Experimental results

composition & method & superconducting temperature [K] \\
\hline
Al (film, epitaxial film about 12 nm thick on III-V heterostructure) & experiment & 1.48 \\
Mo3Pt & experiment & 4.56 \\
MgB2 (bulk) & experiment & 39 \\
Nb3Ge & experiment & 23.5 \\